Reported measurements

According to lab measurements, Be3B2O6 (298 K) has a formation enthalpy of -3105 kJ/mol.

According to lab measurements, Cu2S (chalcocite, 298.15 K) has a formation enthalpy of -81.2 kJ/mol.

According to lab measurements, Sm2O3 (B-type) has a formation enthalpy of -1815 kJ/mol.

In the laboratory, B2S3 (298 K) shows a formation enthalpy of -238 kJ/mol.

In the laboratory, RbBr (298 K) shows a formation enthalpy of -393 kJ/mol.

In the laboratory, LaF3 (298 K) shows a formation enthalpy of -1699.5 kJ/mol.

According to lab measurements, CrN (cubic) has a formation enthalpy of -124 kJ/mol.

According to lab measurements, CaB2O4 (orthorhombic, 298 K) has a formation enthalpy of -2077 kJ/mol.

In the laboratory, SnTe shows a formation enthalpy of -59.4 kJ/mol.

In the laboratory, Rh3S4 (298 K) shows a formation enthalpy of -357.7 kJ/mol.

According to lab measurements, SmF3 (298 K) has a formation enthalpy of -1669 kJ/mol.

In the laboratory, K2S3 (orthorhombic) shows a formation enthalpy of -474 kJ/mol.

In the laboratory, CoBr2 (hcp anion layers) shows a formation enthalpy of -221 kJ/mol.

According to lab measurements, ZnF2 (tetragonal, 298 K) has a formation enthalpy of -764.4 kJ/mol.

In the laboratory, CuS (covellite, 298.15 K) shows a formation enthalpy of -54.6 kJ/mol.

According to lab measurements, As2O3 (298 K) has a formation enthalpy of -639.73 kJ/mol.

According to lab measurements, Ba(OH)2(H2O)8 (298 K) has a formation enthalpy of -3342.2 kJ/mol.

In the laboratory, KPF6 shows a formation enthalpy of -2337 kJ/mol.

According to lab measurements, K2Cr2O7 (298 K) has a formation enthalpy of -2033 kJ/mol.

According to lab measurements, W2N (298 K) has a formation enthalpy of -71.13 kJ/mol.

In the laboratory, NiAs (hexagonal, 298 K) shows a formation enthalpy of -72 kJ/mol.

In the laboratory, KH (Fm-3m, rock-salt, 298 K) shows a formation enthalpy of -57.7 kJ/mol.

In the laboratory, LiOH(H2O) (298 K) shows a formation enthalpy of -790.5 kJ/mol.

According to lab measurements, InS (298.15 K) has a formation enthalpy of -138.1 kJ/mol.